Measurements on MgWO4 (296.01 K) yield a heat capacity of 109 J/(mol K).

By experiment, one obtains for SiC (3C, 300 K) a heat capacity of 27.09 J/(mol K).

Measurements on Fe0.947O (wustite, 298.15 K) yield a heat capacity of 48.1 J/(mol K).

By experiment, one obtains for FeSi (298 K) a heat capacity of 48.5 J/(mol K).

By experiment, one obtains for MgO (300 K) a heat capacity of 37.67 J/(mol K).

By experiment, one obtains for Pt (average value) a heat capacity of 25.4 J/(mol K).

By experiment, one obtains for GaP (300 K) a heat capacity of 43.2 J/(mol K).

Measurements on ZnF2 (298.15 K) yield a heat capacity of 65.65 J/(mol K).

Measurements on Bi (R-3m, 298.15 K) yield a heat capacity of 25.55 J/(mol K).

By experiment, one obtains for Ag (293 K) a heat capacity of 25.22 J/(mol K).

Measurements on Ti (273 to 373 K) yield a heat capacity of 25.4 J/(mol K).

By experiment, one obtains for PbCl2 (Pnma, C23, 298.15 K) a heat capacity of 77.1 J/(mol K).